composition	optical gap (experimental) [eV]
LaCuOSe (film)	2.8
TiO2 (approximate one-photon absorption edge)	2.9
ZnSe (film, cubic, optical studies)	2.65
SiC (P63mc, 4H, from absorption edge, optical transmission, 298 K)	3.3